Values from experiment

formula	spin-orbit splitting of the valence band (experimental) [eV]
CuGaSe2 (derived from A, B, C exciton energies)	0.23
CdS (P63mc, wurtzite)	0.065
CdGeAs2 (I-42d, chalcopyrite, 300 K)	0.33
Ge	0.29
AlAs (cubic, 4.2 K)	0.28
ZnTe (80 K)	0.97
GaP (low temperature)	0.08
ZnSe (F-43m, zinc blende, room temperature, 298 K)	0.45
InSb (F-43m, zincblende)	0.82
Ar (solid)	0.2
InSb (cubic)	0.81
GaSb (F-43m, zincblende, 4.2 K)	0.75
AlAs (F-43m, zincblende, 300 K)	0.28
Ge (300 K)	0.29
KBr (77 K)	0.44
CdSe (P63mc, wurtzite, low temperature)	0.42
ZnS (P63mc, wurtzite, low temperature)	0.092
HgTe (zincblende)	1.1